Values from experiment

Experiment gives BaCo0.5W0.5O3 (perovskite, doubled cubic or pseudocubic cell, 8 ABX3 formulas) a unit cell of a = 8.098 Å.

Experiments find that Sm1.4Ba1.6Cu3O7.19 (tetragonal 1-2-3) has a unit cell of a = 3.872 Å, c = 11.615 Å.

Experiments find that Al2CuO4 (Fd-3m, cubic spinel, 298 K) has a unit cell of a = 8.086 Å.

Experiments find that Ti0.8O (I4/m, α-Ti1-xO (tetragonal), 298 K) has a unit cell of a = 6.594 Å.

Experiment gives SiC (α (hexagonal polytypes)) a unit cell of a = 3.078 Å.

Experiments find that K3Ga3As4 (100 K) has a unit cell of a = 6.597 Å, b = 14.792 Å, c = 10.589 Å.

Experiment gives GaSb (298 K) a unit cell of a = 6.095 Å.

Experiment gives Zn17Yb3 (1/1 approximant, Tsai-type) a unit cell of a = 14.291 Å.

Experiment gives NbS3 (triclinic) a unit cell of a = 4.963 Å, b = 6.73 Å, c = 9.144 Å.

Experiment gives Cu2CoGeS4 (tetragonal) a unit cell of c = 10.493 Å.

Experiment gives Tl (α, hcp) a unit cell of a = 3.47 Å, c = 5.52 Å.

Experiments find that Na3Sb (P63/mmc, DO18) has a unit cell of a = 5.37 Å, c = 9.52 Å.

Experiment gives LaN (Fm-3m, rock-salt) a unit cell of a = 5.28 Å.

Experiment gives Rb2NaInF6 (Fm-3m, cubic elpasolite) a unit cell of a = 8.674 Å.

Experiments find that ZnGaTe2 (tetragonal) has a unit cell of a = 11.41 Å, c = 6.61 Å.

Experiments find that NbP2 (NbAs2 type) has a unit cell of a = 8.871 Å, b = 3.266 Å.